According to lab measurements, EuBa2Cu3O7 (oxygen-annealed) has a superconducting temperature of 94 K.

According to lab measurements, PbMo5.8Nb0.2S8 (nominal composition, Nb site uncertain) has a superconducting temperature of 14 K.